It takes around 2.17 eV to lift an electron across the band gap of KInSn2S6.

Another example is KSmGeSe4, with a band gap of about 2.2 eV.

E_g(potassium calcium fluoride) = 10.86 eV.

KBa2Ta3O10 is known to have a band gap of 3.5 eV.

Another example is potassium iodide (KI), with a band gap of 6.2 eV.

Potassium hexatitanate possesses a band gap of around 3.5 eV.